Laboratory data

formula & method & superconducting temperature [K] \\
\hline
CaRh2 (Fd-3m, C15) & experiment & 6.4 \\
(W0.5Ru0.5)80P20 (amorphous) & experiment & 4.57 \\